Experiment gives CuS2 a unit cell of a = 5.79 Å.
Experiments find that Co(NH3)6I3 (Fm-3m) has a unit cell of a = 10.82 Å.
Experiment gives Rb2TiCl6 (Fm-3m, K2PtCl6 type) a unit cell of a = 9.92 Å.
Experiment gives HfB (Fm-3m, NaCl type (B1), phase has wide homogeneity range) a unit cell of a = 4.62 Å.
Experiment gives Ag2FeSiSe4 (orthorhombic) a unit cell of a = 7.653 Å, b = 6.529 Å, c = 6.638 Å.
Experiment gives Mn (γ, tetragonal) a unit cell of a = 3.788 Å, c = 3.527 Å.
Experiments find that Mo3C2 (η (hexagonal), annealed at 2000 C, 40 at.% total C) has a unit cell of a = 3 Å, c = 14.55 Å.
Experiments find that K0.334Na0.666NbO3 (powder, orthorhombic) has a unit cell of a = 5.599 Å, b = 3.938 Å, c = 5.659 Å.
Experiment gives Cu2GeTe3 a unit cell of a = 5.95 Å.
Experiments find that CrOBr (78 K) has a unit cell of a = 3.858 Å, b = 8.163 Å, c = 3.224 Å.
Experiments find that RbAl0.68Fe0.32BP2O8(OH) (monoclinic, 100 K) has a unit cell of a = 9.381 Å, b = 8.398 Å, c = 9.579 Å.
Experiments find that C (cubic (diamond)) has a unit cell of a = 3.568 Å.